Q: What defect level above the valence band has been measured for Ge (acceptor, ionisation of neutral Be; D-line energy plus 2.53 meV effective-mass correction, for Be, 4.2 K)?
A: 24 meV.